Laboratory data

## Ba0.9Sr0.1MnO3 (powder, 2H hexagonal perovskite, nominal composition, minor Ba3Mn2O8 and MnO2 present, 298 K)
Lab-measured results
unit cell: a = 5.6 Å, c = 4.9 Å

## ZrO2 (orthorhombic P2_12_12_1)
Lab-measured results
unit cell: a = 5.04 Å, b = 5.09 Å, c = 5.26 Å

## CdS (F-43m, film, cubic (zincblende), chemical bath deposited on glass, annealed in H2+N2 at 400 C)
Lab-measured results
unit cell: a = 5.81 Å

## Au7Ga2 (β', orthorhombic)
Lab-measured results
unit cell: a = 7.64 Å, b = 9.01 Å, c = 8.77 Å

## Hg0.072Sn0.928 (γ, simple hexagonal)
Lab-measured results
unit cell: a = 3.21 Å, c = 2.99 Å

## RhBi (P63/mmc, NiAs type, 293 K)
Lab-measured results
unit cell: a = 4.09 Å, c = 5.66 Å

## Zr2TlC (211 MAX phase)
Lab-measured results
unit cell: a = 3.36 Å, c = 14.78 Å

## Pr2Co12Si2B
Lab-measured results
unit cell: a = 8.62 Å, c = 11.74 Å

## LiBaCoF6 (LiBaCrF6 type)
Lab-measured results
unit cell: a = 5.51 Å, b = 10.26 Å, c = 8.44 Å

## MnSO4(H2O)6 (chvaleticeite)
Lab-measured results
unit cell: a = 10.05 Å, b = 7.24 Å, c = 24.3 Å

## KNbO3 (cubic)
Lab-measured results
unit cell: a = 4.01 Å

## TlBa2CuO5 (P4/mmm)
Lab-measured results
unit cell: a = 3.85 Å, c = 9.59 Å

## Si0.9Ge0.1V3 (Pm-3n, A15)
Lab-measured results
unit cell: a = 4.73 Å

## BaFe12O19 (P63/mmc, polycrystal, M-type hexaferrite (magnetoplumbite))
Lab-measured results
unit cell: a = 5.87 Å, c = 23.2 Å

## B (tetragonal, 50 atoms per cell)
Lab-measured results
unit cell: a = 8.75 Å, c = 5.06 Å

## KCa12(SiO4)4(SO4)2O2F (nabimusaite, trigonal)
Lab-measured results
unit cell: a = 7.2 Å, c = 41.22 Å

## Co2O3 (cubic)
Lab-measured results
unit cell: a = 8.13 Å

## Ca2.7Sr0.3Co4O9 (ceramic, misfit-layered cobaltite, oxygen content 9+delta)
Lab-measured results
unit cell: a = 4.84 Å, c = 10.88 Å

## Pb2(UO2)(AsO4)2 (hallimondite, triclinic, synthetic, up to 0.5 H2O per formula)
Lab-measured results
unit cell: a = 7.12 Å, b = 10.48 Å, c = 6.86 Å

## Fe2SiO4 (Fd-3m, spinel, 293 K)
Lab-measured results
unit cell: a = 8.24 Å

## NbO (fcc)
Lab-measured results
unit cell: a = 4.2 Å

## PbS (Fm-3m, film, cubic, DO3 type, nanostructured film, about 40 nm coherent scattering regions)
Lab-measured results
unit cell: a = 5.93 Å

## I (iodine structure)
Lab-measured results
unit cell: a = 7.27 Å, b = 4.79 Å, c = 9.79 Å

## Pu2S3 (I-43d, D7_3)
Lab-measured results
unit cell: a = 8.44 Å